Reported measurements

| compound | Poisson's ratio, lab-measured |
|---|---|
| BaTiO3 (ceramic, about 99% dense, 298 K) | 0.34 |
| Ba8Cu5Ge41 (sample density 5.91 g/cm3, 298 K) | 0.28 |
| ZrO2 (ceramic, tough zirconia ceramic) | 0.27 |
| CsBr (polycrystal, Hill average computed from single-crystal elastic constants, 300 K) | 0.257 |
| SiO2 (amorphous, fused silica, 1173 K) | 0.19 |
| Ag (polycrystal, annealed, commercial purity) | 0.37 |
| C (graphite, in-plane stress, in-plane contraction, from compliances, in the basal plane) | 0.16 |
| AlAs (F-43m, zincblende) | 0.3 |
| Sr (Fm-3m, polycrystal, fcc, derived from measured elastic moduli) | 0.28 |
| ZrNiSn (polycrystal, half-Heusler, PECS sintered) | 0.262 |
| U (polycrystal, α, cast, 298 K) | 0.22 |
| U (polycrystal, rolled in α phase at 600 C, 298 K) | 0.2 |
| Tm (P63/mmc, hcp) | 0.217 |
| Fe (α, isotropic solid, 298 K) | 0.29 |
| Bi (R-3m, A7) | 0.332 |
| MgAl2O4 (Fd-3m, spinel, Hill average from single-crystal elastic constants, 298 K) | 0.268 |
| InAs (F-43m) | 0.3 |
| NaF | 0.19 |
| Zr (P63/mmc, polycrystal, α, hcp) | 0.33 |
| MgAl2O4 (ceramic, spinel, Raytran spinel) | 0.26 |
| Be (polycrystal, hot-pressed block, 298 K) | 0.085 |
| ZnS (sphalerite, CVD material) | 0.29 |
| Y | 0.258 |
| Pb (chemically pure) | 0.44 |
| Al (298 K) | 0.32 |
| VC (polycrystal, 298 K) | 0.17 |
| NaI (Fm-3m, rock salt, Hill average of single-crystal constants, 295 K) | 0.271 |
| CoCrFeNi (polycrystal) | 0.28 |
| Mo (Im-3m, bcc, 298 K) | 0.31 |
| Cu (Fm-3m, fcc, approximate) | 0.33 |
| Al2O3 (ceramic, nominal, density 3.69 g/cm3, not fully dense) | 0.21 |
| SiO2 (amorphous, transparent silica glass) | 0.17 |